Fe3O4 (spinel, 298 K) by measurement -> formation enthalpy -1117 kJ/mol
Pb2Bi6Te11 (298 K) by measurement -> formation enthalpy -423.6 kJ/mol
Cr3C2 (orthorhombic, 298 K) by measurement -> formation enthalpy -85.4 kJ/mol
Zn3P2 (298 K) by measurement -> formation enthalpy -168.3 kJ/mol
Ca3N2 by measurement -> formation enthalpy -434 kJ/mol
TeBr4 (298.15 K) by measurement -> formation enthalpy -177.8 kJ/mol
Bi2S3 (orthorhombic) by measurement -> formation enthalpy -156 kJ/mol
Nd14W4O33 by measurement -> formation enthalpy -16737 kJ/mol
GdCl3 (P63/m, 298 K) by measurement -> formation enthalpy -1004 kJ/mol
VI3 (298 K) by measurement -> formation enthalpy -280.3 kJ/mol
Na2SO4(H2O)10 (P21/c, 298 K) by measurement -> formation enthalpy -4323 kJ/mol
AsS (realgar (α), 298 K) by measurement -> formation enthalpy -31.3 kJ/mol